Measurements on SiC (P63mc, 6H, long bond along stacking axis, for Si-C, along c) yield a bond length of 1.9 Å. Measurements on Sr3Ir2O7 (orthorhombic Bbca, average apical bond, for Ir-O, along c) yield a bond length of 2 Å. Measurements on CaPO3F(H2O)2 (P-1, to O(3) site, for P-O) yield a bond length of 1.5 Å. Measurements on GeTe (R3m, rhombohedral, three shorter bonds of distorted octahedron, for Ge-Te) yield a bond length of 2.8 Å.